Values from experiment

formula	Grüneisen parameter (lab-measured)
Zr (at normal volume (V/V0 = 1))	0.77
MgO (1000 K)	1.5
ZnS (F-43m, zincblende, low-temperature limit, from thermal expansion)	-0.14
SrF2	1.3
CaF2 (Fm-3m, fluorite, low-temperature limit)	1.1
Zn (hexagonal, anisotropic component, strain perpendicular to c, in the basal plane, 600 K)	2.2
Au (close-packed)	3.1
CaMg(CO3)2 (dolomite, 298 K)	1.1
Ta	1.8
NaBr (Fm-3m, NaCl structure, low-temperature limit (T to 0 K))	0.99
TeO2 (tetragonal, thermodynamic, from measured expansion, bulk modulus and heat capacity, 293 K)	0.87
FeCO3 (siderite, derived from measured expansion, bulk modulus, density and Cp, 300 K)	1.2
Ar (solid, 20 to 60 K)	2.8
N2 (P63/mmc, β, 40 K)	2
BaTiO3 (tetragonal perovskite, 293 K)	1
B2O3 (amorphous, 293 K)	0.35
Mg1.8Fe0.2SiO4 (Pnma, olivine, 1500 K)	1.1
CaF2 (thermal Grüneisen parameter)	1.8